[measured] Li2GeO3 (orthorhombic, 293 K): elastic constant C11 = 130 GPa